Values from experiment

In the laboratory, MnFeCrO4 shows a saturation moment per atom of 0.036 μB.
According to lab measurements, Au2MnAl (L21, spontaneous magnetisation at 4.2 or 5 K) has a saturation moment per atom of 1.1 μB.
In the laboratory, Ni2MnSb shows a saturation moment per atom of 0.82 μB.
According to lab measurements, Co2ScSn (at 4.2 or 5 K) has a saturation moment per atom of 0.26 μB.
According to lab measurements, Co (hexagonal) has a saturation moment per atom of 1.7 μB.
In the laboratory, FeSi0.5Ge0.5 (P213, polycrystal, cubic FeSi type, spontaneous moment, 5 K) shows a saturation moment per atom of 0.1 μB.
In the laboratory, Pr2Fe14B (powder, extrapolated to 1/H = 0, 295 K) shows a saturation moment per atom of 1.8 μB.
In the laboratory, Fe (film, 6 Å thick epitaxial (110) film on W(110), extrapolated to 0 K, 0 K) shows a saturation moment per atom of 2.1 μB.
According to lab measurements, Y3Ga0.25Fe4.75O12 (garnet) has a saturation moment per atom of 0.2 μB.
According to lab measurements, PrNi3 (probably not fully saturated) has a saturation moment per atom of 0.39 μB.
In the laboratory, Co2ZrSn (at 4.2 or 5 K) shows a saturation moment per atom of 0.38 μB.
In the laboratory, Ni shows a saturation moment per atom of 0.6 μB.
In the laboratory, Ni0.8Fe0.2 shows a saturation moment per atom of 1 μB.
In the laboratory, Ni (Im-3m, film, bcc, grown on GaAs(100), thickness up to 3.5 nm) shows a saturation moment per atom of 0.52 μB.
In the laboratory, Ni3Ga (doped with 0.1 at.% Fe; printed per Fe atom) shows a saturation moment per atom of 0.029 μB.
In the laboratory, Eu0.8Nd0.2O0.8N0.2 (Fm-3m, NaCl type, 4.2 K) shows a saturation moment per atom of 2.4 μB.